compound	density (experimental) [g/cm³]
PdO2 (P42/mnm, powder, rutile)	7.44
Gd (hcp, 293 K)	7.87
Pd8As3 (P-3, stillwaterite, calculated from cell)	10.88
SiC (ceramic, hot-pressed, 98% SiC, zero porosity)	3.2